Reported measurements

formula	resistivity (experimental) [μΩ cm]
CrSi (cubic)	143
Cd (hcp, 293 K)	7.7
Cu (soft (annealed), 293 K)	1.72
Ni0.76Al0.24 (Pm-3m, L1_2, smoothed values, 1000 K)	84.24
Cu0.7Zn0.3 (brass, nominal 70/30 composition, 373 K)	6.91
TaB (Cmcm, CrB type)	100
Ti (P63/mmc, polycrystal, hcp (α), 300 K)	44.9
Pt0.826Rh0.174 (Pt-10 wt% Rh, 293 K)	19
NbB2 (P6/mmm, ceramic, AlB2 type, dense, hot-pressed)	32
Cu (hard drawn, 273 K)	1.619
PdSi (film, beam-reacted thin film on Si, second sample set)	20
LiC6 (conductivity, first-stage graphite intercalation compound, along c)	55.6
Au (technically pure, 293 K)	2.3
Cu0.480Ni0.520 (polycrystal, 400 K)	49.5
Pt (conductivity, ideal phonon-limited part, 300 K)	10.4
Cr (293 K)	12.8
Ti (commercial purity)	42
Ru (600 K)	16.2
Ru (P63/mmc, hcp, in the basal plane, 800 K)	24.8
W (1773 K)	49
Ag0.798Pd0.202 (polycrystal, annealed)	10.2
Ru (residual resistivity subtracted, 80 K)	0.64
Al0.932Zn0.068 (polycrystal, quenched solid solution, 77 K)	1.877
As (α, metallic, 293 K)	33.3